According to lab measurements, La0.6Sr0.4MnO3 has a linear thermal expansion coefficient of 13 10⁻⁶/K. In the laboratory, Bi2V0.8Ti0.2O5.5 (γ, oxygen-deficient (5.5-δ), 298 to 1073 K) shows a linear thermal expansion coefficient of 10 10⁻⁶/K. According to lab measurements, W (193 K) has a linear thermal expansion coefficient of 4 10⁻⁶/K. According to lab measurements, Al (technical purity, 273 to 873 K) has a linear thermal expansion coefficient of 28 10⁻⁶/K. According to lab measurements, Re (P63/mmc, hcp, in the basal plane, 300 K) has a linear thermal expansion coefficient of 6.1 10⁻⁶/K. In the laboratory, Re (293 K) shows a linear thermal expansion coefficient of 5.9 10⁻⁶/K. In the laboratory, BaY2F8 (monoclinic, along b, 300 K) shows a linear thermal expansion coefficient of 19 10⁻⁶/K. In the laboratory, TiC (fcc) shows a linear thermal expansion coefficient of 7.4 10⁻⁶/K. In the laboratory, ZnS shows a linear thermal expansion coefficient of 6.8 10⁻⁶/K. According to lab measurements, Zr (along c, 293 K) has a linear thermal expansion coefficient of 6.4 10⁻⁶/K. In the laboratory, Cu (polycrystal, rolled) shows a linear thermal expansion coefficient of 17 10⁻⁶/K. According to lab measurements, Zn (293 K) has a linear thermal expansion coefficient of 28 10⁻⁶/K. In the laboratory, Si (240 K) shows a linear thermal expansion coefficient of 2.1 10⁻⁶/K. According to lab measurements, BaMgF4 (along a, 298 K) has a linear thermal expansion coefficient of 12 10⁻⁶/K. According to lab measurements, Mo (approximate value) has a linear thermal expansion coefficient of 5 10⁻⁶/K. According to lab measurements, MgO (ceramic, theoretical density) has a linear thermal expansion coefficient of 12 10⁻⁶/K. In the laboratory, Cd (along a, 500 K) shows a linear thermal expansion coefficient of 37 10⁻⁶/K. According to lab measurements, CsCl (223 K) has a linear thermal expansion coefficient of 44 10⁻⁶/K. According to lab measurements, Co (mean coefficient, 1023 K) has a linear thermal expansion coefficient of 17 10⁻⁶/K. According to lab measurements, SiC (whisker) has a linear thermal expansion coefficient of 4.4 10⁻⁶/K. In the laboratory, UO2 (1073 to 1523 K) shows a linear thermal expansion coefficient of 13 10⁻⁶/K. According to lab measurements, Zr2P2O9 (298 to 873 K) has a linear thermal expansion coefficient of 2 10⁻⁶/K. According to lab measurements, ZnS (F-43m, zincblende) has a linear thermal expansion coefficient of 7 10⁻⁶/K. According to lab measurements, Cu4Al3 has a linear thermal expansion coefficient of 16 10⁻⁶/K.